composition & method & electron mobility [cm²/(V s)] \\
\hline
Se (P21/c, α-monoclinic, lattice controlled, drift, 298 K) & experiment & 2 \\
InSb (3e+13 carriers per cm³, I, high-purity, low dislocation density, 80 K) & experiment & 1200000 \\
Ge0.07GaN (P63mc, film, 1.6e+16 carriers per cm³, wurtzite, n-type, sputtered at 100 C, N-deficient, Hall) & experiment & 33 \\
Si (Fd-3m, diamond, highest reported value, drift, 300 K) & experiment & 1350 \\